Measured properties

- Ag (isothermal, 160 K): bulk modulus (experimental) 105 GPa